Reported measurements

InAs (300 K) | experimental | zone-centre TO phonon 218 cm⁻¹